Experimental results

Task: give the experimental result for PdPS (Pbcn, PdPS type, shorter of two, for Pd-S).
Answer: bond length 2.356 Å

Q: What bond length has been measured for Sr2CrO4 (average in tetrahedron T2, for Cr-O)?
A: 1.85 Å.